Experimental results

composition & method & static permittivity \\
\hline
Ba4.5Sm9Ti18O54 (ceramic, at microwave frequency, hot-pressed) & experiment & 91 \\
Sr2NaNb5O15 (ceramic, tungsten bronze, textured ceramic, 298 K) & experiment & 1100 \\
CuSO4 (powder, at 63 MHz, powder value converted to compact solid, 291 K) & experiment & 10 \\
Al2O3 (ceramic, at 1 MHz, commercial dense alumina ceramic, 298 K) & experiment & 9.4 \\
ZnO (hexagonal, in the basal plane) & experiment & 8.1 \\
PbZr0.52Ti0.48O3 (film, clamped, polycrystalline film on substrate) & experiment & 1550 \\
Yb2BaZnO5 (ceramic, microwave frequency) & experiment & 9.1 \\
Ba0.85Ca0.15Zr0.1Ti0.9O3 (ceramic, doped with 0.1% Sb2O3) & experiment & 3980 \\
U3O8 & experiment & 42 \\
SrTiO3 (film, at 500 kHz, 380 nm step-flow homoepitaxial film, zero bias, maximum value, along [100], 50 K) & experiment & 4880 \\
C (Fd-3m, diamond, at 100 Hz to 10 kHz, 300 K) & experiment & 5.7 \\
Ba0.95Ca0.05Ti0.92Sn0.08O3 (ceramic, orthorhombic-tetragonal phase boundary, 298 K) & experiment & 4800 \\
Ba3ZnTa2O9 (ceramic, complex perovskite, at microwave frequency) & experiment & 29 \\
CaTiO3 (ceramic, at 1 MHz, 298 K) & experiment & 143 \\
Ba2La3Ti3NbO15 (ceramic, at microwave frequencies) & experiment & 43 \\
Ba0.9925(Mg0.33Ta0.67)O3 (ceramic, sintered at 1600 C) & experiment & 25 \\
MgSiO3 (enstatite, typical rounded value, at MHz to GHz) & experiment & 8 \\
Ta2O5 (film, sputtered, as-deposited) & experiment & 24 \\
Ca3TaGa3Si2O14 (P321, langasite type, along a, 298 K) & experiment & 16 \\
NiSO4(H2O)6 (in the basal plane, 298 K) & experiment & 6.2 \\
SiO2 (quartz, x-cut and y-cut plates) & experiment & 4.6 \\
BiVO4 (ceramic, microwave frequency) & experiment & 68 \\
SiO2 (amorphous, fused, 100 Hz to 10 GHz, 300 K) & experiment & 3.8 \\
PbTe (approximate) & experiment & 400 \\
Y2BaCu0.2Ni0.8O5 (ceramic, microwave frequency) & experiment & 14 \\
NaCl (100 Hz to 10 GHz, 298 K) & experiment & 5.9 \\
SiO2 (amorphous, 50 Hz to 100 MHz, 293 to 423 K) & experiment & 3.8 \\
AgBr (1.5 K) & experiment & 11 \\
SiO2 (quartz, at 75 cm wavelength, along c) & experiment & 4.6 \\
Ba0.6Sr0.4TiO3 (film, undoped polycrystalline film on Pt, annealed at 750 C) & experiment & 450 \\
TiSe2 (lattice plus electronic part, without free carriers, in the basal plane) & experiment & 123 \\
KNO3 (Pnma, α, orthorhombic, G0_2, at 167 kHz) & experiment & 4.4 \\